According to lab measurements, Mg2GeO4 (spinel, 298 K) has an elastic constant C11 of 300 GPa.
In the laboratory, Mg shows an elastic constant C11 of 56.5 GPa.
In the laboratory, LiCl (cubic, 298 K) shows an elastic constant C11 of 49.3 GPa.
In the laboratory, AgGaS2 (tetragonal, 298 K) shows an elastic constant C11 of 87.9 GPa.